Experimental results

| formula | heat of fusion [kcal/mol], measured |
|---|---|
| Na2CrO4 | 5.79 |